Experiments find that Fe (bcc, enthalpy of atomisation at 298 K, 298 K) has a cohesive energy of 417 kJ/mol.
Experiment gives PbCl2 (atomisation enthalpy at 298 K, 298.15 K) a cohesive energy of 798 kJ/mol.
Experiments find that Na (sublimation enthalpy) has a cohesive energy of 107 kJ/mol.
Experiment gives Pa (tetragonal, standard enthalpy of atomisation, 298 K) a cohesive energy of 607 kJ/mol.
Experiment gives W (standard atomization enthalpy) a cohesive energy of 844 kJ/mol.
Experiment gives SiO2 (standard enthalpy of atomization) a cohesive energy of 1860 kJ/mol.
Experiments find that Mn (atomization enthalpy at 298 K, not 0 K, 298 K) has a cohesive energy of 283 kJ/mol.
Experiment gives CoO (atomisation enthalpy at 298 K, 298.15 K) a cohesive energy of 912 kJ/mol.
Experiment gives Fe (standard enthalpy of atomization) a cohesive energy of 415 kJ/mol.
Experiments find that Ge (sublimation enthalpy to atoms) has a cohesive energy of 372 kJ/mol.
Experiment gives MgCl2 (atomisation enthalpy at 298 K, 298.15 K) a cohesive energy of 1030 kJ/mol.
Experiment gives Rh (ccp, atomization enthalpy at 298.15 K, not 0 K, 298.15 K) a cohesive energy of 556 kJ/mol.